Pb9As13S28 (liveingite, monoclinic) | measured | unit cell b = 70.91 Å
Mg0.75Fe0.25O (magnesiowustite) | measured | unit cell a = 4.24 Å